LiNbO3 (d33, approximate) by measurement -> second-harmonic coefficient 27 pm/V
CdS (at 1548 nm, d31) by measurement -> second-harmonic coefficient 7.4 pm/V
CdGeAs2 (I-42d, chalcopyrite, largest phase-matchable coefficient) by measurement -> second-harmonic coefficient 236 pm/V
InSe (at 1060 nm, d16, relative to GaAs d14) by measurement -> second-harmonic coefficient 124 pm/V